Task: give the experimental result for K2NbOF5 (P4/nmm, single F atom (F1), for Nb-F).
Answer: bond length 2.06 Å

Task: give the experimental result for NiOOH (amorphous, four short bonds of distorted octahedron, charged electrode, for Ni-O).
Answer: bond length 1.88 Å

Q: What bond length has been measured for OsCl4 (shortest (terminal) of three M-X distances in the MX6 octahedron, for Os-Cl)?
A: 2.261 Å.

Q: What bond length has been measured for Mg2Si2O6 (Pbca, orthoenstatite, average, terminal oxygen, for Si-O)?
A: 1.602 Å.

Task: give the experimental result for CrB41 (R-3m, β-rhombohedral boron type, shortest Cr-B, Cr(2)-B(11), both sites partially occupied, for Cr-B).
Answer: bond length 2.005 Å

Task: give the experimental result for MnO (six-coordinate structure, for Mn-O).
Answer: bond length 2.22 Å

Q: What bond length has been measured for RbNiF3 (P63/mmc, 6H, Ni(2)-F(2), three bonds, for Ni-F)?
A: 1.993 Å.

Task: give the experimental result for Ba9Sc2Si6O24 (average over BaO9 site, Eu-doped phosphor, for Ba-O).
Answer: bond length 2.899 Å

Q: What bond length has been measured for Eu (for Eu-Eu)?
A: 3.989 Å.

Task: give the experimental result for Ta4SiTe4 (Pbam, shorter of two, for Si-Si).
Answer: bond length 2.353 Å

Q: What bond length has been measured for NaNH4SO4(H2O)2 (P212121, lecontite, phase I, Na-O(4), for Na-O, 298 K)?
A: 2.453 Å.

Task: give the experimental result for CoCl2(H2O)2 (water, for O-H, 298 K).
Answer: bond length 0.98 Å

Q: What bond length has been measured for Ne (fcc, solid, zero pressure, for Ne-Ne)?
A: 3.13 Å.

Q: What bond length has been measured for SiS2 (high-pressure phase, for Si-S)?
A: 2.13 Å.

Q: What bond length has been measured for ZrCl4 (bridging Cl, average, for Zr-Cl)?
A: 2.58 Å.

Task: give the experimental result for Ba1.14Mo8O16 (triclinic, Mo(1)-O(2), regular clusters, for Mo-O).
Answer: bond length 2.034 Å